Reported measurements

## MgO (polycrystal, Irtran 5, hot-pressed, 298 K)
Measured results
Young's modulus: 332 GPa

## Cu0.903Zn0.097
Measured results
Young's modulus: 105 GPa

## TlBr0.42I0.58 (KRS-5, nominal composition, 298 K)
Measured results
Young's modulus: 16 GPa

## LaF3
Measured results
Young's modulus: 120 GPa

## Si (finite-element analysis of load-displacement data, 803 K)
Measured results
Young's modulus: 126 GPa

## Ir (dynamic)
Measured results
Young's modulus: 527 GPa

## ZnS (substrate under Y2O3 film)
Measured results
Young's modulus: 75 GPa

## Al2O3 (ceramic, 99.9% purity)
Measured results
Young's modulus: 400 GPa

## SiC (ceramic, sintered, density 3.10 g/cm3)
Measured results
Young's modulus: 410 GPa

## Ir (Fm-3m, fcc, annealed, 298 K)
Measured results
Young's modulus: 530 GPa

## Si3N4 (ceramic, structural ceramic of density 3.44 g/cm3)
Measured results
Young's modulus: 300 GPa

## Cu50Zr45Ag5 (amorphous, bulk metallic glass)
Measured results
Young's modulus: 112 GPa

## ZrO2 (ceramic, cubic, 293 K)
Measured results
Young's modulus: 200 GPa

## B4C (ceramic, approximate)
Measured results
Young's modulus: 450 GPa

## Si (isotropic aggregate from single-crystal data)
Measured results
Young's modulus: 163 GPa

## Al2O3 (polycrystal, corrected to zero porosity, 0.2 wt% impurities, 273 K)
Measured results
Young's modulus: 409 GPa

## Au (bulk reference value, conventional grain size)
Measured results
Young's modulus: 84 GPa

## Al2O3 (ceramic, 99.9% purity)
Measured results
Young's modulus: 366 GPa

## SiC (ceramic, hot-pressed, density 3.19-3.20 g/cm3)
Measured results
Young's modulus: 440 GPa

## BN (ceramic, α, hot-pressed, along parallel to hot-pressing direction, 298 K)
Measured results
Young's modulus: 85 GPa

## TiC (Fm-3m, film, rock-salt)
Measured results
Young's modulus: 450 GPa

## TiB2
Measured results
Young's modulus: 552 GPa

## Be2C
Measured results
Young's modulus: 290 GPa

## Be (hcp, from single-crystal elastic constants, in the basal plane)
Measured results
Young's modulus: 289 GPa